Values from experiment

Ta (298 K) | measured | elastic constant C11 261 GPa
Al5SiO9.5 (mullite, 298 K) | measured | elastic constant C11 280 GPa
Nb (bcc) | measured | elastic constant C11 253 GPa
Nb (Im-3m, bcc) | measured | elastic constant C11 246 GPa